Values from experiment

CuSbS2 (wolfsbergite (F5_6)) by measurement -> unit cell a = 6.01 Å, b = 3.78 Å, c = 14.46 Å
MgAl0.2Mn1.8O4 (powder, tetragonal spinel, face-centred pseudocell a' = a(tetragonal) x sqrt2) by measurement -> unit cell a = 8.13 Å
ThN (Fm-3m, NaCl-type, recommended average, 298 K) by measurement -> unit cell a = 5.158 Å
NaCl (fcc, 298 K) by measurement -> unit cell a = 5.64 Å
K3P7 (Fm-3m, plastic, cF40, 540 K) by measurement -> unit cell a = 10.603 Å
Na2B18Se16 (P-3, 298 K) by measurement -> unit cell a = 17.021 Å, c = 8.903 Å
Ag5Ba (hP6) by measurement -> unit cell a = 5.72 Å
Hf2Be17 (hexagonal) by measurement -> unit cell a = 7.5 Å, c = 10.94 Å